| Material | Eg (eV) |
|---|---|
| LaY | 0 |
| IrLaSi₂ | 0 |